Laboratory data

compound & method & diffusion prefactor D0 [cm²/s] \\
\hline
AgI (α, for Ag) & experiment & 0.00016 \\
Al2O3 (lattice diffusion, for O) & experiment & 2000 \\